Values from experiment

compound	unit cell (experimental)
TiN (film, polycrystalline sputtered film, from 002 peak)	a = 4.24 Å
NH4MgPO4(H2O)6 (struvite, synthetic)	a = 6.945 Å, b = 11.208 Å, c = 6.136 Å
Bi2Sr2Ca0.9Na0.1Cu2O8 (ceramic, 2212, nominal composition, oxygen content not determined)	a = 5.423 Å, b = 5.413 Å, c = 30.81 Å
WAl4 (monoclinic)	a = 5.272 Å, b = 17.771 Å, c = 5.218 Å
SrNH (Fm-3m, rock salt)	a = 5.46 Å
KMgF3 (Pm-3m, cubic perovskite)	a = 3.99 Å
Zn2La8(SiO4)6O2 (P63/m)	a = 9.64 Å, c = 7.09 Å
NpBr3 (β, PuBr3 type)	a = 12.67 Å, b = 4.12 Å, c = 9.17 Å
Na2GeSe3 (monoclinic, second modification)	a = 7.097 Å, b = 16.068 Å, c = 6.073 Å
Ne (fcc, 0 K)	a = 4.43 Å
Te (α, 298 K)	a = 4.456 Å, c = 5.927 Å
La2Mg3Zn3 (cubic cell, compound not confirmed by later study)	a = 7.145 Å
Bi2Sr2CaCu2O8 (orthorhombic, unspecified oxygen excess)	a = 5.407 Å
Fe3(PO4)2(H2O)8 (vivianite)	a = 10.059 Å
W2Ga3 (hexagonal, high-pressure synthesised phase)	a = 3.006 Å, c = 4.738 Å
(La0.9Sr0.1)2CuO4 (I4/mmm, K2NiF4 type, tetragonal)	a = 3.774 Å, c = 13.23 Å